Reported measurements

NaCl (for Ni) was studied experimentally, and its activation energy of diffusion equals 126 kJ/mol.
As measured, KAlSi3O8 (orthoclase, for Ar) is found to have an activation energy of diffusion of 198 kJ/mol.
Cu (for H, 723 to 1198 K) was studied experimentally, and its activation energy of diffusion equals 38.9 kJ/mol.
As measured, Th (alpha, for Pa, 963 to 1183 K) is found to have an activation energy of diffusion of 313 kJ/mol.
InAs (for Ag, 730 to 1200 K) was studied experimentally, and its activation energy of diffusion equals 25 kJ/mol.
As measured, Fe0.809Cr0.191 (polycrystal, for S, 1123 to 1473 K) is found to have an activation energy of diffusion of 184 kJ/mol.
As measured, Fe0.75Ni0.25 (polycrystal, for Fe, 1323 to 1603 K) is found to have an activation energy of diffusion of 330.8 kJ/mol.
Ti (β, solid solution range, for N) was studied experimentally, and its activation energy of diffusion equals 141.5 kJ/mol.
Ti (beta, second of two exponential terms, for Mo, 1173 to 1923 K) was studied experimentally, and its activation energy of diffusion equals 306 kJ/mol.
As measured, Ge (interstitial, for Li) is found to have an activation energy of diffusion of 44 kJ/mol.
As measured, Ce (δ, for Fe, 1005 to 1046 K) is found to have an activation energy of diffusion of 32.2 kJ/mol.
SiO2 (amorphous, silica glass, for He) was studied experimentally, and its activation energy of diffusion equals 28 kJ/mol.